Values from experiment

Experiments find that SnO2 (tetragonal, 298.15 K) has a standard entropy of 49 J/(mol K).
Experiment gives Rb2CO3 (298 K) a standard entropy of 181 J/(mol K).